Experimental results

composition & method & melting point [°C] \\
\hline
FeS2 (pyrite, incongruent, to pyrrhotite and sulfur melt) & experiment & 742 \\